Reported measurements

According to lab measurements, Ge (300 K) has an elastic constant C44 of 68 GPa.